Experimental results

Measurements on NiSO4 (CrVO4 type) yield a Néel temperature of 37 K. Measurements on Pr0.8Ca0.2VO3 yield a Néel temperature of 95 K. Measurements on PbCrO3 yield a Néel temperature of 250 K. Measurements on Eu yield a Néel temperature of 89.6 K. Measurements on PbCuSO4(OH)2 (approximate; helical order) yield a Néel temperature of 2.8 K. By experiment, one obtains for TbNi2B2C (approximate magnetic ordering temperature) a Néel temperature of 15 K. By experiment, one obtains for CuFeCl4 a Néel temperature of 21.8 K. Measurements on Sr2NdMn2O7 (n=2 Ruddlesden-Popper, nominal composition, sample contains two similar n=2 phases) yield a Néel temperature of 137 K. By experiment, one obtains for NdB6 a Néel temperature of 7.7 K. Measurements on CePt3Si yield a Néel temperature of 2.2 K. Measurements on CePtSi2 yield a Néel temperature of 1.8 K. Measurements on K2FeO4 yield a Néel temperature of 4.2 K. By experiment, one obtains for ErBa2Cu3O7 (rare-earth moment ordering; oxygen content 7-x) a Néel temperature of 0.59 K. By experiment, one obtains for YbRh2Si2 (approximate, in earth's magnetic field) a Néel temperature of 0.08 K. By experiment, one obtains for TbCoO3 a Néel temperature of 3.35 K. By experiment, one obtains for MnAu2 (polycrystal, metamagnetic, low field (about 3000 Oe)) a Néel temperature of 363 K.